Experimental results

| composition | refractive index, measured |
|---|---|
| (NH4)2Mn(SO4)2(H2O)6 (at 656.3 nm, least principal value, 298 K) | 1.5 |
| NaH2AsO4(H2O)1 (at 535 nm, middle principal value) | 1.6 |
| MgSO4(H2O)6 (at 589 nm, hexahydrite, greatest principal value) | 1.5 |
| KIO4 (at 589 nm, tetragonal) | 1.6 |
| CsThF5 (at 589 nm, least principal value) | 1.5 |
| Yb2Si2O7 (C2/m, at 589 nm, keiviite-(Yb), thortveitite type, natural mineral, some Y substitution, greatest principal value) | 1.8 |
| Fe3Al2(SiO4)3 (Ia-3d, at 589 nm, garnet, ideal end-member composition) | 1.8 |
| SiC (P63mc, at 435.8 nm, 2H, along c) | 2.8 |